Values from experiment

formula & method & band gap [eV] \\
\hline
TaON (approximate value) & experiment & 2.5 \\
HgGa2Se4 (photoelectric measurements) & experiment & 1.9 \\
ZnIn2S4 (R3m, direct, allowed, optical, 300 K) & experiment & 2.9 \\
RbAg4I5 (α, direct, wavelength-modulated absorption and reflectance, 298 K) & experiment & 3.3 \\
Ce3Br(SiS4)2 (monoclinic) & experiment & 2.8 \\
AgGaO2 (β, cristobalite structure) & experiment & 2.2 \\
PbTe (halite) & experiment & 0.3 \\
SiC (R3m, 15R, excitonic gap, Eg minus exciton binding energy, 2 K) & experiment & 3.0 \\
GaAs (direct) & experiment & 1.5 \\
GaAs (300 K) & experiment & 1.4 \\
SiC (3C, 298 K) & experiment & 2.2 \\
CaO (Fm-3m, rocksalt) & experiment & 6.9 \\
CdSe (bulk value) & experiment & 1.8 \\
GaN (P63mc, wurtzite, direct, 298 K) & experiment & 3.4 \\
LiF (Fm-3m, NaCl structure) & experiment & 14.2 \\
Na3CuSnSe4 & experiment & 2.1 \\